- UBr3(H2O)6 (monoclinic hexahydrate): unit cell (experimental) a = 10.061 Å, b = 6.833 Å, c = 8.288 Å
- PdHg (body-centred tetragonal): unit cell (experimental) a = 3.026 Å, c = 3.702 Å
- AgNbO3 (tetragonal perovskite, 823 K): unit cell (experimental) a = 3.95 Å, c = 3.96 Å
- Ce2Fe17N3: unit cell (experimental) a = 8.73 Å, c = 12.65 Å
- Na0.59WO3 (powder, x inferred from lattice constant): unit cell (experimental) a = 3.833 Å
- Bi0.85Er0.15FeO3 (R3c, film, rhombohedral perovskite, nominal composition, coexisting with Pnma phase): unit cell (experimental) a = 5.478 Å, c = 13.64 Å
- Ba(B(OH)4)2(H2O) (powder, P21/c setting): unit cell (experimental) a = 5.941 Å, b = 8.553 Å, c = 15.071 Å
- Pr0.4Y0.6Co5 (degassed, hydrogen removed): unit cell (experimental) a = 4.966 Å, c = 3.96 Å
- Tl1.84Ba2.1CuO5.70: unit cell (experimental) a = 5.468 Å, b = 5.473 Å, c = 23.238 Å
- Nb0.3V0.7 (arc-melted, annealed): unit cell (experimental) a = 3.12 Å
- TiCu4 (Au4Zr type): unit cell (experimental) c = 12.93 Å
- AlPO4 (quartz type (C8)): unit cell (experimental) a = 4.9 Å